Ga0.948Mn0.052As (film, annealed at 260 C for 2 h, 30 nm thick) | measured | Curie temperature 116 K
Gd (film, 80 Å thick Gd(0001) film on W(110)) | measured | Curie temperature 288 K
YbFeNi4 (cubic) | measured | Curie temperature 135 K
SmFe10Cr2 (I4/mmm, ThMn12 type) | measured | Curie temperature 565 K
Co2VGa (Fm-3m, L2_1 Heusler) | measured | Curie temperature 352 K
Nd0.5Sr0.5MnO3 (approximate; becomes charge-ordered antiferromagnet below about 150 K) | measured | Curie temperature 250 K
U(Co0.25Cu0.75)2Ge2 (I4/mmm, ThCr2Si2 type) | measured | Curie temperature 102 K
Rh0.98Mn1.04Sb0.98 (F-43m, C1b) | measured | Curie temperature 338 K
LaMnO3 (R-3c, rhombohedral) | measured | Curie temperature 258 K
BaNi2Al1.2Fe14.8O27 (polycrystal, W-type) | measured | Curie temperature 730 K
Tb (first-order transition from helical antiferromagnet) | measured | Curie temperature 222 K
Fe2O3 (ε) | measured | Curie temperature 500 K
Ba5Co2Ti3Fe12O31 (18H) | measured | Curie temperature 495 K
MnFe2O4 (Fd-3m, polycrystal, spinel, 15% inversion, in 1 kOe) | measured | Curie temperature 561 K
Co | measured | Curie temperature 1396 K
Pr0.65Sr0.35MnO3 (Pnma, polycrystal, perovskite) | measured | Curie temperature 295 K